## Ag (polycrystal, high purity)
Lab-measured results
Vickers hardness: 35 kgf/mm²

## B (β)
Lab-measured results
Vickers hardness: 2055 kgf/mm²

## Pt (298 K)
Lab-measured results
Vickers hardness: 40 kgf/mm²

## Rh (film, electroplated)
Lab-measured results
Vickers hardness: 800 kgf/mm²

## MgZn (523 K)
Lab-measured results
Vickers hardness: 53 kgf/mm²

## LaB6
Lab-measured results
Vickers hardness: 2700 kgf/mm²

## Mo2C (ε-Fe3N type)
Lab-measured results
Vickers hardness: 1480 kgf/mm²

## Rh (annealed)
Lab-measured results
Vickers hardness: 122 kgf/mm²

## Sn (body-centred tetragonal)
Lab-measured results
Vickers hardness: 5.2 kgf/mm²

## Rh0.17Cu0.83 (microhardness HV0.02)
Lab-measured results
Vickers hardness: 202 kgf/mm²

## Ta (polycrystal, powder metallurgy, read from smoothed curve)
Lab-measured results
Vickers hardness: 120 kgf/mm²

## Cu0.284Ni0.716 (polycrystal, annealed, typical value)
Lab-measured results
Vickers hardness: 120 kgf/mm²